Experimental results

| formula | hyperfine field [T], measured |
|---|---|
| Fe3O4 (Fe3+ site, component of multiphase Fe-Si sample, for Fe, 298 K) | 48.3 |
| Fe (powder, metallic iron phase in a reduced Nb-containing iron oxide sample, for Fe, 298 K) | 33.034 |
| LaFeAsO (polycrystal, saturation field, extrapolated to 0 K, for Fe) | 4.86 |
| Fe2O3 (R-3c, hematite, natural iron ore, for Fe, 298 K) | 51.8 |